GeS (E_g = 1.65 eV) is a semiconductor.

CrTa₃S₆ is metallic, so its band gap is 0 eV.

Li₂EuGeS₄ has a band gap of 2.54 eV.

The conduction band of Er₂Ti₂S₂O₅ lies 1.94 eV above its valence band.